As measured, Na6Pb3(PS4)4 (β, cubic) is found to have a unit cell of a = 13.73 Å.
As measured, GaSb (zincblende, 298 K) is found to have a unit cell of a = 6.096 Å.
As measured, LaC2 (Fm-3m, β, cubic) is found to have a unit cell of a = 6 Å.
As measured, TlF (TlF type (B24)) is found to have a unit cell of a = 5.18 Å, b = 5.5 Å, c = 6.08 Å.
Mn (film, body-centered tetragonal, epitaxially strained on Fe(001)) was studied experimentally, and its unit cell equals c = 3.27 Å.
As measured, Nb7P4 (Nb7P4 type, mC44) is found to have a unit cell of a = 14.95 Å, b = 3.44 Å, c = 13.848 Å.
YOF (P4/nmm, γ, tetragonal, stabilised by excess fluoride) was studied experimentally, and its unit cell equals a = 3.938 Å, c = 5.47 Å.
As measured, CaAl2Si4O12(H2O)4 (laumontite, A2/m setting, unique axis c, gamma 112 deg) is found to have a unit cell of a = 7.6 Å, b = 14.8 Å, c = 13.1 Å.
As measured, W6Fe7 (R-3m, D8_5) is found to have a unit cell of a = 4.764 Å, c = 25.85 Å.
As measured, NaVBP2O7(OH)3 (monoclinic) is found to have a unit cell of a = 10.415 Å, b = 8.236 Å, c = 9.196 Å.
As measured, Gd11Hg45 (F-43m, Sm11Cd45 type) is found to have a unit cell of a = 21.551 Å.
As measured, YOF (R-3m, rhombohedral, hexagonal axes) is found to have a unit cell of a = 3.826 Å, c = 18.97 Å.
As measured, LaCrO3 (powder, orthorhombic perovskite, Pbnm) is found to have a unit cell of a = 5.509 Å, b = 5.473 Å, c = 7.754 Å.
SrGe0.76 (orthorhombic) was studied experimentally, and its unit cell equals a = 13.38 Å, b = 4.84 Å, c = 18.52 Å.
Cs3Bi (Fd-3m, Cs3Sb type) was studied experimentally, and its unit cell equals a = 9.305 Å.
As measured, Ag4CdGe2S7 (monoclinic) is found to have a unit cell of a = 17.436 Å, b = 6.833 Å, c = 10.535 Å.
Be3Al2Si6O18 (P6/mcc, beryl, 298 K) was studied experimentally, and its unit cell equals a = 9.215 Å, c = 9.192 Å.
As measured, (CaO)3(Al2O3)(CaHBO3)(H2O)11.5 (rhombohedral 6R polytype, hexagonal axes, after transformation on heating) is found to have a unit cell of c = 49.511 Å.
As measured, CdPb(OH)6 (Pn-3, powder, cubic, ReO3 derivative) is found to have a unit cell of a = 8.15 Å.
Zr (β, cI2) was studied experimentally, and its unit cell equals a = 3.609 Å.
LiAs was studied experimentally, and its unit cell equals a = 5.79 Å, b = 5.24 Å, c = 10.7 Å.
NiSO4(H2O)7 (orthorhombic) was studied experimentally, and its unit cell equals a = 11.8 Å, b = 12 Å, c = 6.81 Å.
As measured, KC60 (orthorhombic dimer (ortho-II), metastable, quenched) is found to have a unit cell of a = 19.218 Å, b = 9.784 Å, c = 28.312 Å.
GdCo2B2 (I4/mmm, ThCr2Si2 type) was studied experimentally, and its unit cell equals a = 3.575 Å, c = 9.561 Å.